composition	electron mobility (lab-measured) [cm²/(V s)]
ZnO (film, n-type, net doping 3e18 cm-3, 50 nm homoepitaxial film directly on conductive ZnO substrate, Hall)	150
In2O3 (film, 6.4e+19 carriers per cm³, Sn and Zr co-doped, sputtered at 35 W)	36
InSb (6.7e+15 carriers per cm³, n-type, Hall, 77 K)	168000
GaP (F-43m, zincblende, 300 K)	250
GaN (P63mc, wurtzite, low doping, approximate, 298 K)	900
GaSb	3000
In0.23Ga0.77N (film, 1e+18 carriers per cm³, grown on ZnO at 800 C)	100
CdS	285
SiC (P63mc, 6H, approximate, high-purity material, along c)	100
Si (film, n-type layer on sapphire, beyond about 0.2 um from the sapphire interface, conductivity mobility)	1200
Si (intrinsic, lattice mobility, 300 K)	1500
ZnO (5e+17 carriers per cm³, n-type, undoped, as-grown, cold crucible melt growth, 298 K)	131